MgTi1.6Zr0.4O5 (pseudobrookite, Cmcm setting, along a, 293 to 1293 K) by measurement -> linear thermal expansion coefficient 2.5 10⁻⁶/K
Zr2(MoO4)(PO4)2 (orthorhombic, Sc2W3O12 type, along b, 122 to 400 K) by measurement -> linear thermal expansion coefficient 3.25 10⁻⁶/K
U0.8Pu0.2O2 (300 K) by measurement -> linear thermal expansion coefficient 9.1 10⁻⁶/K
NaClO3 (373 K) by measurement -> linear thermal expansion coefficient 47.7 10⁻⁶/K
ZnO (P63mc, wurtzite, in the basal plane) by measurement -> linear thermal expansion coefficient 6.51 10⁻⁶/K
C (P63/mmc, graphite, along c, 300 K) by measurement -> linear thermal expansion coefficient 25 10⁻⁶/K
BeO (mean from room temperature to an upper limit within 1205-1508 C) by measurement -> linear thermal expansion coefficient 9 10⁻⁶/K
NaF (Fm-3m, rock-salt, 10.538 K) by measurement -> linear thermal expansion coefficient 0.0161 10⁻⁶/K
ZnSiP2 (I-42d, along a, 300 to 1400 K) by measurement -> linear thermal expansion coefficient 7.8 10⁻⁶/K
BaY2F8 (along b, 300 K) by measurement -> linear thermal expansion coefficient 17.2 10⁻⁶/K
CO2 (solid, 173 K) by measurement -> linear thermal expansion coefficient 355 10⁻⁶/K
MoBe12 (polycrystal, 300 to 589 K) by measurement -> linear thermal expansion coefficient 12.1 10⁻⁶/K
K (Im-3m, A2 (bcc), 273 to 323 K) by measurement -> linear thermal expansion coefficient 84 10⁻⁶/K
BeAl2O4 (chrysoberyl, along a, 273 to 373 K) by measurement -> linear thermal expansion coefficient 6 10⁻⁶/K
Si (750 K) by measurement -> linear thermal expansion coefficient 4.085 10⁻⁶/K
CaB6 (298 to 1273 K) by measurement -> linear thermal expansion coefficient 5.8 10⁻⁶/K